Laboratory data

- BiB3O6 (converse effect, axis 2 along monoclinic unique axis): piezoelectric coefficient d23 (experimental) -3.8 pC/N